HfRh is a metallic conductor, and has no bandgap.

HfIrSi is a metal, with no bandgap.